## NaF (villiaumite, isothermal)
Lab-measured results
pressure derivative of the bulk modulus: 4.4

## CoSb3 (Im-3, skutterudite)
Lab-measured results
pressure derivative of the bulk modulus: 5

## Ta
Lab-measured results
pressure derivative of the bulk modulus: 3.6

## P (3-coordinated)
Lab-measured results
pressure derivative of the bulk modulus: 4.5

## I2
Lab-measured results
pressure derivative of the bulk modulus: 6

## Be2SiO4 (R-3, phenakite, uncertainty of ±4)
Lab-measured results
pressure derivative of the bulk modulus: 2

## V
Lab-measured results
pressure derivative of the bulk modulus: 4.3

## MgO (isothermal)
Lab-measured results
pressure derivative of the bulk modulus: 4.5